[experimental] Ni2MnGe (tetragonal): Curie temperature = 320 K
[experimental] MnFe1.5Cr0.5O4 (spinel): Curie temperature = 483 K
[experimental] Tb0.9Ho0.1: Curie temperature = 196 K
[experimental] Ni0.771Fe0.229 (78 wt% Ni permalloy): Curie temperature = 853.1 K
[experimental] CuCr2Se3.5Br0.5 (approximate): Curie temperature = 370 K
[experimental] TbN: Curie temperature = 39 K
[experimental] Sm(Fe0.8Co0.2)11Ti (I4/mmm, ThMn12 type): Curie temperature = 800 K
[experimental] La0.67Ca0.165Sr0.165MnO3 (perovskite): Curie temperature = 332 K
[experimental] MnB (Pnma, FeB type): Curie temperature = 573 K
[experimental] Y2Co17: Curie temperature = 1167 K
[experimental] Ba2Co2Fe12O22 (Y-type hexaferrite): Curie temperature = 613 K
[experimental] Rb0.88Mn(Fe(CN)6)0.96(H2O)0.5 (I-4m2, powder, low-temperature phase, tetragonal, before light irradiation, 200 Oe): Curie temperature = 12 K
[experimental] Co2FeO4: Curie temperature = 450 K
[experimental] Mg1.5FeTi0.5O4 (Fd-3m, polycrystal, spinel, slowly cooled): Curie temperature = 305 K
[experimental] La0.8Ba0.2MnO3: Curie temperature = 295 K
[experimental] MnFe2O4 (Fd-3m, spinel, rapidly cooled from melting point): Curie temperature = 585 K
[experimental] Sr2Fe0.95Sc0.05ReO6 (Immm, polycrystal, double perovskite, orthorhombic): Curie temperature = 435 K
[experimental] Ni0.6Mg0.4Fe2O4 (Fd-3m, ceramic, spinel, quenched from 1570 K): Curie temperature = 774 K
[experimental] TbN: Curie temperature = 42 K
[experimental] Ni0.4Zn0.6Fe2O4: Curie temperature = 490 K
[experimental] MnSi (P213, film, B20, tensile-strained film on Si, helimagnetic to paramagnetic transition): Curie temperature = 41 K
[experimental] MoCl5: Curie temperature = 22 K
[experimental] Er (P63/mmc, hcp, antiphase spiral to conical spiral): Curie temperature = 20 K
[experimental] Fe0.9S (approximate, ferrimagnetic to paramagnetic): Curie temperature = 535 K